Values from experiment

Ta (543.2 K) | measured | nanoindentation hardness 0.91 GPa
C (film, sputtered carbon with mixed sp2/sp3 bonding, 100 nm thick on Al2O3-TiC, contact depth 8 nm) | measured | nanoindentation hardness 22 GPa
Mo0.2Nb0.2Ta0.2Ti0.2W0.2Si2 (P6222, C40, approximate value) | measured | nanoindentation hardness 17 GPa
Au (film, 500 nm thick film on silicon, extrapolated to infinite depth) | measured | nanoindentation hardness 1.6 GPa